Task: give the experimental result for Nd0.6Sr0.4Mn0.7Co0.3O3 (powder, orthorhombic perovskite, 298 K).
Answer: unit cell a = 5.46 Å, b = 7.694 Å, c = 5.404 Å

Q: What unit cell has been measured for GdNiGa2 (NdNiGa2 type)?
A: a = 4.12 Å, b = 17.54 Å, c = 4.082 Å.

Task: give the experimental result for H2O (P41212, ice IX, 110 K).
Answer: unit cell a = 6.73 Å, c = 6.83 Å

Task: give the experimental result for LiZnP (antifluorite type).
Answer: unit cell a = 5.78 Å

Task: give the experimental result for La1.5Sr0.5CuO4 (I4/mmm, powder, K2NiF4 type, nominal Sr content, oxygen content not fixed).
Answer: unit cell a = 3.768 Å, c = 13.22 Å

Task: give the experimental result for Y4Al2O9.
Answer: unit cell a = 7.373 Å, b = 10.467 Å, c = 11.121 Å

Q: What unit cell has been measured for Ti0.8Os0.2 (Im-3m, bcc)?
A: a = 3.19 Å.

Q: What unit cell has been measured for PbTiO3 (Pm-3m, cubic perovskite, 808 K)?
A: a = 3.96 Å.

Task: give the experimental result for Al9Co2Sr (P6/mmm).
Answer: unit cell a = 7.91 Å, c = 3.96 Å

Q: What unit cell has been measured for Cs3NiF7 (P4/mbm, K3SiF7 type)?
A: a = 8.307 Å, c = 6.192 Å.

Task: give the experimental result for Cd1.025V1.975O4 (Fd-3m, spinel).
Answer: unit cell a = 8.7 Å

Q: What unit cell has been measured for Cu3Sn (high-temperature phase)?
A: a = 6.118 Å.

Task: give the experimental result for AgPt3 (Pm-3m, L1_2).
Answer: unit cell a = 3.89 Å

Task: give the experimental result for TiTe2 (P-3m1, CdI2 type).
Answer: unit cell c = 6.513 Å

Task: give the experimental result for Ni2.16Mn0.84Ga (I4/mmm, powder, tetragonal, 173 K).
Answer: unit cell a = 3.877 Å, c = 6.489 Å

Task: give the experimental result for AgSbS2 (Fm-3m, NaCl type, cubic, disordered cations, high-temperature phase, above 403 C).
Answer: unit cell a = 5.651 Å